Experimental results

ZnS (Zn pressure 1 atm, for Zn, 1303 to 1348 K) | experimental | activation energy of diffusion 6.5 eV
Si (apparent activation energy, for Ga) | experimental | activation energy of diffusion 3.75 eV